Experimental results

In the laboratory, ZrB2 (hexagonal) shows a unit cell of c = 3.533 Å. In the laboratory, Na2PO3F (α) shows a unit cell of a = 5.75 Å, b = 9.28 Å, c = 6.854 Å. In the laboratory, ThC2 (monoclinic) shows a unit cell of b = 4.24 Å. According to lab measurements, KNbO3 (cubic, 1180 K) has a unit cell of a = 4.032 Å. According to lab measurements, CdHo2S4 (Fd-3m, spinel) has a unit cell of a = 11.24 Å. In the laboratory, La0.22Ta0.67W0.33O3 (cubic perovskite) shows a unit cell of a = 3.895 Å. In the laboratory, Nd2O3 (Ia-3, cubic C-type (bixbyite)) shows a unit cell of a = 11.08 Å. In the laboratory, GdS (Fm-3m, NaCl type, 298 K) shows a unit cell of a = 5.565 Å. According to lab measurements, La6CoGe2S14 (hexagonal) has a unit cell of c = 5.809 Å. In the laboratory, Pt4S6 (hexagonal layered) shows a unit cell of a = 6.98 Å, c = 13.85 Å. According to lab measurements, ZrRe2 (P63/mmc, MgZn2 type (C14)) has a unit cell of a = 5.267 Å, c = 8.632 Å. In the laboratory, La (Fm-3m, β, fcc, 298 K) shows a unit cell of a = 5.307 Å. In the laboratory, KNbO3 (phase III, orthorhombic, 295 K) shows a unit cell of a = 3.973 Å, b = 5.695 Å, c = 5.721 Å. According to lab measurements, NiFe2O4 (Fd-3m, ceramic, spinel) has a unit cell of a = 8.32 Å. In the laboratory, Sr3Nd(PO4)3 (I-43d, powder, eulytite) shows a unit cell of a = 10.148 Å. According to lab measurements, Tl2Ba2CuO6 (orthorhombic Tl-2201, non-superconducting) has a unit cell of a = 5.445 Å, b = 5.496 Å, c = 23.153 Å. According to lab measurements, TiU2 (P6/mmm, AlB2 type) has a unit cell of a = 4.834 Å. According to lab measurements, PdFe3N (Pm-3m, cubic antiperovskite) has a unit cell of a = 3.866 Å. According to lab measurements, LiNbS2 has a unit cell of a = 3.354 Å. According to lab measurements, GaN (P63mc, wurtzite) has a unit cell of a = 3.192 Å, c = 5.196 Å. In the laboratory, Ca5(PO4)3F (hexagonal) shows a unit cell of a = 9.368 Å, c = 6.884 Å. In the laboratory, C (graphite, reaction layer in SiC/Ni-Cr diffusion bond) shows a unit cell of a = 2.463 Å. In the laboratory, Al2Cu (I4/mmm, θ') shows a unit cell of a = 4.04 Å, c = 5.8 Å. In the laboratory, Ho3Co11B4 (P6/mmm, Ce3Co11B4 type, 298 K) shows a unit cell of a = 5.03 Å. According to lab measurements, La1.25Dy0.75CuO3.75F0.5 (powder) has a unit cell of a = 5.461 Å, b = 5.509 Å, c = 12.484 Å. According to lab measurements, MgAl0.25Mn1.75O4 (spinel) has a unit cell of a = 8.32 Å. According to lab measurements, Na7Np6F31 (R-3) has a unit cell of a = 14.6 Å. According to lab measurements, SrAl2Si6O16(H2O)5 (brewsterite) has a unit cell of a = 6.767 Å, b = 17.455 Å, c = 7.729 Å. According to lab measurements, SnNPr3 (Pm-3m, cubic antiperovskite) has a unit cell of a = 4.975 Å. In the laboratory, SrAlF4(OH)(H2O) (tikhonenkovite) shows a unit cell of a = 8.73 Å, b = 10.62 Å, c = 5.02 Å. According to lab measurements, La5B4N9 (orthorhombic, 210 K) has a unit cell of b = 12.607 Å, c = 7.678 Å. In the laboratory, CrN (film, fcc) shows a unit cell of a = 4.08 Å.